Experimental results

formula & method & zone-centre LO phonon [cm⁻¹] \\
\hline
GaN (P63mc, film, wurtzite, A1, epilayers on sapphire, undoped to Si-doped n-type, 298 K) & experiment & 734 \\